Reported measurements

InAs (298 K) | experimental | hole mobility 0.04 m²/(V s)
PbS (pure, 300 K) | experimental | hole mobility 0.07 m²/(V s)